Measured properties

[experimental] PrCo3FeB (2c site, for Fe, 298 K): quadrupole splitting = 1.197 mm/s
[experimental] Y2Fe14B (8j1 site, for Fe, 298 K): quadrupole splitting = 0.11 mm/s